Values from experiment

In the laboratory, Au (for Te, 908 to 1145 K) shows a diffusion prefactor D0 of 0.063 cm²/s.
According to lab measurements, GaAs (n-type, Sn-doped 5e17 cm-3, for Mn, 1223 to 1373 K) has a diffusion prefactor D0 of 0.039 cm²/s.